Measured properties

Bi2Te3 (film, deposited at 300 C, crystallite size 63 nm) was studied experimentally, and its Young's modulus equals 62 GPa. Ge (Fd-3m, diamond, along [110]) was studied experimentally, and its Young's modulus equals 137 GPa. As measured, Au (fcc) is found to have a Young's modulus of 77 GPa. Sr was studied experimentally, and its Young's modulus equals 14 GPa. Au (wrought) was studied experimentally, and its Young's modulus equals 83 GPa. As measured, CsI is found to have a Young's modulus of 18 GPa. Fe (film, electroplated) was studied experimentally, and its Young's modulus equals 196 GPa. As measured, Si3N4 (ceramic, substrate ceramic, density 3.22 g/cm3) is found to have a Young's modulus of 310 GPa. As measured, CaCO3 (R-3c, calcite, along c) is found to have a Young's modulus of 58 GPa. SiC (ceramic, sintered, 773 K) was studied experimentally, and its Young's modulus equals 404 GPa. Co (α (hcp)) was studied experimentally, and its Young's modulus equals 211 GPa. As measured, Si (nanobeam about 255 nm thick, about 20% uncertainty, along [110], 298 K) is found to have a Young's modulus of 182 GPa.